Laboratory data

compound & method & Knoop hardness [kgf/mm²] \\
\hline
C (diamond, approximate) & experiment & 8000 \\
ZrB2 (160 g load) & experiment & 2000 \\
CdTe (polycrystal, hot-pressed, 298 K) & experiment & 45 \\
TiC & experiment & 3200 \\
Si3N4 (P31c, trigonal) & experiment & 2200 \\
CaF2 (Fm-3m, (100) face, CaF2 type, along [100]) & experiment & 178 \\
ThO2 (ceramic, 298 K) & experiment & 800 \\
LiB3O5 (Pna21, approximate) & experiment & 500 \\
AlN (ceramic, 100 g load, 298 K) & experiment & 1225 \\
Si ((111) face, 100 g load, average over indenter directions) & experiment & 948 \\
SrB6 (cubic) & experiment & 2900 \\
Ca5(PO4)3F (P63/m, apatite) & experiment & 430 \\
ZnS & experiment & 200 \\
TiC (face centered cubic, 273 K) & experiment & 3300 \\
KCl & experiment & 9.3 \\
B (100 g load) & experiment & 2500 \\